Reported measurements

composition	bulk modulus (lab-measured) [GPa]
NbO2 (tetragonal, adiabatic, Hill average from single-crystal constants, 298 K)	235.8
WSe2	72